When Co0.8Fe2.2O4 (spinel, K1, 293 K) is measured, the magnetic anisotropy constant is 0.3 MJ/m³.

Researchers measured Fe0.10Co0.10Ni0.80 (Fm-3m, fcc, K1; alloy percentages not stated as at.% or wt.%, 295 K) and found that its magnetic anisotropy constant is -0.0002 MJ/m³.

Researchers measured Fe0.6Co0.4 (K1; composition in %, 293 K) and found that its magnetic anisotropy constant is 0.0045 MJ/m³.

When Fe2O3 (powder, γ, K1, typical recording particles) is measured, the magnetic anisotropy constant is -0.00464 MJ/m³.

Researchers measured Mn2Ga (298 K) and found that its magnetic anisotropy constant is 2.35 MJ/m³.

Researchers measured Fe0.10Co0.20Ni0.70 (Fm-3m, fcc, K1; alloy percentages not stated as at.% or wt.%, 871 K) and found that its magnetic anisotropy constant is 0 MJ/m³.

Researchers measured Fe3O4 (150 K) and found that its magnetic anisotropy constant is -0.004 MJ/m³.

Researchers measured Gd2Co17 (R-3m, Th2Zn17 type, 298 K) and found that its magnetic anisotropy constant is -0.27 MJ/m³.